For TaAl3, the band gap is zero.

What is the band gap of Y2Ta2O5N2? It is about 2.2 eV.

TaB is a metal (E_g = 0 eV).

Ta2Al is metallic, so its band gap is 0 eV.